Measured properties

Researchers measured TiSi2 and found that its linear thermal expansion coefficient is 10.4 10⁻⁶/K.

Researchers measured Cu3Sn (orthorhombic ε) and found that its linear thermal expansion coefficient is 19 10⁻⁶/K.